Reported measurements

[experimental] Gd23Co77 (amorphous, 298 K): saturation magnetostriction = 32 10⁻⁶
[experimental] Fe (along [111], 298 K): saturation magnetostriction = -22 10⁻⁶
[experimental] Ni71.3Co0.4Cu28.1 (polycrystal, 290 K): saturation magnetostriction = -3.2 10⁻⁶
[experimental] CoFe2O4 (cobalt ferrite, along [100]): saturation magnetostriction = -515 10⁻⁶
[experimental] Fe0.651Ni0.349 (polycrystal, 293 K): saturation magnetostriction = 20.3 10⁻⁶
[experimental] BaFe12O19: saturation magnetostriction = -5 10⁻⁶
[experimental] CrO2 (powder, acicular recording particles): saturation magnetostriction = 1 10⁻⁶
[experimental] Mn0.10Fe2.90O4 (along [100], 293 K): saturation magnetostriction = -16 10⁻⁶
[experimental] Sm3Fe5O12 (Ia-3d, garnet, along [111], 298 K): saturation magnetostriction = -8.5 10⁻⁶
[experimental] CuFe2O4 (polycrystal): saturation magnetostriction = -15 10⁻⁶
[experimental] Ni99.3Co0.5 (polycrystal, 90 K): saturation magnetostriction = -35 10⁻⁶
[experimental] Fe85Ga12.5Al2.5 (polycrystal, <001>-textured rod, along rod axis, maximum value, grown at 22.5 mm/h): saturation magnetostriction = 214 10⁻⁶